Values from experiment

CeNiSi2 (Cmcm, CeNiSi2 type, within Si zigzag chains, for Si-Si) | experimental | bond length 2.48 Å
Co(NH3)5(SCN)Cl2 (S-bonded thiocyanate isomer, for C-S) | experimental | bond length 1.64 Å